Measurements on Fe0.2Pd0.8 (polycrystal, for Fe, 1373 to 1523 K) yield a diffusion prefactor D0 of 0.91 cm²/s. By experiment, one obtains for Pr (for Co, 880 to 1040 K) a diffusion prefactor D0 of 0.047 cm²/s.